Experimental results

Experiment gives GaSe (15R) a unit cell of a = 3.75 Å, c = 119.55 Å. Experiment gives DySe (Fm-3m, NaCl type, 298 K) a unit cell of a = 5.69 Å. Experiment gives Nb (Im-3m, polycrystal, bcc, CVD, annealed 1300 C for 2 h) a unit cell of a = 3.33 Å. Experiments find that Fe0.7Rh0.3 (Pm-3m, CsCl type, annealed 3 d at 500 C) has a unit cell of a = 2.955 Å. Experiment gives Ba(Eu0.5Nb0.5)O3 ((NH4)3FeF6 type ordered perovskite) a unit cell of a = 8.507 Å. Experiments find that PrRuSn3 (LaRuSn3 type) has a unit cell of a = 9.708 Å. Experiments find that BaY2F8 (monoclinic) has a unit cell of a = 6.98 Å, b = 10.51 Å, c = 4.26 Å. Experiments find that NdFeO3 (orthorhombic perovskite) has a unit cell of a = 5.453 Å, b = 5.584 Å, c = 7.768 Å. Experiment gives Co64V15Al21 (Fm-3m, powder, L2_1, 298 K) a unit cell of a = 5.733 Å. Experiments find that CaTiO3 (orthorhombic perovskite (GdFeO3 type)) has a unit cell of a = 5.38 Å, b = 5.442 Å, c = 7.64 Å. Experiments find that Sm6Ga3.33S14 (Ce6Al3.33S14 type) has a unit cell of a = 9.78 Å, c = 6.08 Å. Experiments find that PdSe2 (orthorhombic, deformed pyrite type) has a unit cell of a = 5.741 Å.